Experiment gives LiF (at 81.04 nm) an extinction coefficient of 0.64.
Experiment gives Pd2Si (at 590.4 nm, hexagonal, along c) an extinction coefficient of 3.051.
Experiment gives SiO0.54N0.59 (film, at 248 nm) an extinction coefficient of 0.5004.
Experiments find that GaAs (at 405 nm) has an extinction coefficient of 2.07.
Experiments find that Cr (at 2296 nm) has an extinction coefficient of 7.06.
Experiment gives Ni (film, at 582 nm) an extinction coefficient of 3.8.
Experiments find that Na (at 435 nm) has an extinction coefficient of 1.84.
Experiment gives Al (at 3000 nm) an extinction coefficient of 30.6.
Experiments find that Zn (at 1650 nm, along c) has an extinction coefficient of 7.5619.
Experiment gives SiO2 (at 10600 nm) an extinction coefficient of 0.73.
Experiment gives MgF2 (film, at 121.6 nm) an extinction coefficient of 0.01.
Experiment gives CrSi2 (film, at 400 nm, polycrystalline film) an extinction coefficient of 2.305.